Experimental results

- Al (polycrystal, commercial purity (1100), 293 to 573 K): linear thermal expansion coefficient (experimental) 26 10⁻⁶/K
- Si3N4 (along c, 300 K): linear thermal expansion coefficient (experimental) 2.1 10⁻⁶/K
- Fe2O3 (R-3c, hematite, corundum type, in the basal plane, 313 K): linear thermal expansion coefficient (experimental) 8 10⁻⁶/K
- Mn0.162Ag0.838 (293 K): linear thermal expansion coefficient (experimental) 18 10⁻⁶/K
- Al (unalloyed structural-grade metal, rounded value): linear thermal expansion coefficient (experimental) 24 10⁻⁶/K
- SiO2 (amorphous, vitreous silica, 600 K): linear thermal expansion coefficient (experimental) 0.55 10⁻⁶/K
- La0.5Sr0.5MnO3 (298 to 1173 K): linear thermal expansion coefficient (experimental) 13 10⁻⁶/K
- ZnSe (F-43m, sphalerite): linear thermal expansion coefficient (experimental) 7.8 10⁻⁶/K
- Cu (polycrystal, annealed, 99.9% pure): linear thermal expansion coefficient (experimental) 17 10⁻⁶/K
- GaN (hexagonal, along a): linear thermal expansion coefficient (experimental) 5.6 10⁻⁶/K
- Y (in the basal plane, 100 K): linear thermal expansion coefficient (experimental) 2.9 10⁻⁶/K
- In0.99Zr0.01O1.505: linear thermal expansion coefficient (experimental) 8.8 10⁻⁶/K
- Al2O3 (whiskers, typical manufacturer value): linear thermal expansion coefficient (experimental) 7 10⁻⁶/K
- La2Ni0.5Cu0.5O4 (ceramic, apparent average in air, oxygen-nonstoichiometric, 300 to 900 K): linear thermal expansion coefficient (experimental) 13 10⁻⁶/K
- Ru (P63/mmc, hcp, in the basal plane, 300 K): linear thermal expansion coefficient (experimental) 6.7 10⁻⁶/K
- SrF2 (Fm-3m, fluorite, 293 K): linear thermal expansion coefficient (experimental) 18 10⁻⁶/K